Values from experiment

When Mg0.955Co0.045O (Fm-3m, powder, rock salt (MgO type), high-surface-area powder, outgassed at 1000 C, sealed in vacuo) is measured, the unit cell is a = 4.213 Å.
When Ba(In0.5Re0.5)O3 (Fm-3m, (NH4)3FeF6 type ordered perovskite) is measured, the unit cell is a = 8.258 Å.
Researchers measured K2PdF6 (powder, hexagonal, doubled c) and found that its unit cell is a = 5.75 Å.
When Li2AuBi (fcc, 16 atoms per cell, sample contained a second phase) is measured, the unit cell is a = 6.65 Å.
Researchers measured SrSe (Fm-3m, B1) and found that its unit cell is a = 6.226 Å.
When KFeSi2O6 (Fe-leucite) is measured, the unit cell is a = 13.205 Å, c = 13.97 Å.
When NaF (Fm-3m, rock salt) is measured, the unit cell is a = 4.629 Å.
When CsPbCl3 (tetragonal perovskite-type) is measured, the unit cell is a = 5.59 Å, c = 5.63 Å.